Experimental results

As measured, Fe (D0, low-temperature limit) is found to have a spin-wave stiffness of 280 meV Å². As measured, Fe0.615Ge0.385 (amorphous, film, extrapolated to 0 K, 0 K) is found to have a spin-wave stiffness of 102.1 meV Å². As measured, Fe (298 K) is found to have a spin-wave stiffness of 281 meV Å². Fe78B13Si9 (amorphous) was studied experimentally, and its spin-wave stiffness equals 157 meV Å². As measured, Co2Cr0.6Fe0.4Al (Pm-3m, film, B2, 298 K) is found to have a spin-wave stiffness of 203 meV Å². Ni (293 K) was studied experimentally, and its spin-wave stiffness equals 460 meV Å². Pd2MnSn (Heusler, average over three directions, 50 K) was studied experimentally, and its spin-wave stiffness equals 90 meV Å². As measured, Fe0.65Ni0.35 (fcc, Invar, at 0 K, from T^3/2 law fit) is found to have a spin-wave stiffness of 110 meV Å². As measured, Fe0.53Ge0.47 (amorphous, film, 100 K) is found to have a spin-wave stiffness of 53.2 meV Å². Co2FeSi (Fm-3m, film, L2_1, 298 K) was studied experimentally, and its spin-wave stiffness equals 715 meV Å². Ni (fcc, 298 K) was studied experimentally, and its spin-wave stiffness equals 364 meV Å². As measured, Fe0.43Co0.57Ti is found to have a spin-wave stiffness of 66 meV Å². Fe0.615Ge0.385 (amorphous, film, near 0 K, from Bloch-law slope of magnetisation, 0 K) was studied experimentally, and its spin-wave stiffness equals 80.5 meV Å². Fe75P16B6Al3 (amorphous) was studied experimentally, and its spin-wave stiffness equals 134 meV Å². As measured, Ni (Fm-3m, fcc) is found to have a spin-wave stiffness of 555 meV Å². As measured, Co (hcp) is found to have a spin-wave stiffness of 510 meV Å². As measured, Co is found to have a spin-wave stiffness of 490 meV Å². As measured, Fe0.302Ni0.698 (extrapolated to 0 K, 0 K) is found to have a spin-wave stiffness of 370 meV Å².